Values from experiment

Q: What Schottky barrier for electrons has been measured for GaSb (n-type; average where reported values spread, with Sb, 300 K)?
A: 0.42 eV.

Task: give the experimental result for CdTe (n-type; average where reported values spread, with Ni, 300 K).
Answer: Schottky barrier for electrons 0.83 eV